Experimental results

formula, source, longitudinal speed of sound [km/s]
"Na0.52WO3 (cubic, Hill average from measured single-crystal constants, 521 K)", measured, 7.3
"CaMgSi2O6 (diopside, along [101])", measured, 6.9
"HIO3 (α, along [100])", measured, 3.6
"MnF2 (P42/mnm, rutile, Hill average of single-crystal constants, 300 K)", measured, 5.8
"KCl0.205Br0.795 (Fm-3m, rock salt, Hill average from single-crystal constants, 298 K)", measured, 3.2
LiNbO3, measured, 7.4
"V (cubic, along [111], 298 K)", measured, 5.9
"CdTe (F-43m, zincblende, along [110])", measured, 3.3
"Co2SiO4 (olivine, Hill average of single-crystal constants, 298 K)", measured, 7
"LiH (polycrystal, 7Li isotope, Voigt average of single-crystal constants, 298 K)", measured, 10
Al (commercial purity 1100-O), measured, 6.3
Cu2GeSe3 (298 K), measured, 4
"MgO (isotropic average from single-crystal moduli, 300 K)", measured, 9.7
"Mg1.78Fe0.22SiO4 (Pnma, polycrystal, olivine structure, bulk density 3.34 g/cm3)", measured, 8.4